Measured properties

composition & method & linear thermal expansion coefficient [10⁻⁶/K] \\
\hline
Fe (573 K) & experiment & 15 \\
Sn (white, along a, 100 K) & experiment & 11 \\
Al4Cu9 & experiment & 18 \\
Cu (commercially pure) & experiment & 17 \\
Pr (P63/mmc, α, along c, 297 K) & experiment & 11 \\
TiAl (alloy with 0.5% Cr) & experiment & 12 \\
Ga2O3 (β, below room temperature, relative to room temperature, along [010]) & experiment & 4.2 \\
Ni3Al & experiment & 15 \\
Al (EC (electrical conductor) grade) & experiment & 23 \\
AuZn (700 K) & experiment & 21 \\
Gd0.99Nd0.01VO4 (I41/amd, zircon, Nd-doped, nominally 1 at%, along a) & experiment & 1 \\
AlN (hexagonal, 373 to 1272 K) & experiment & 5.7 \\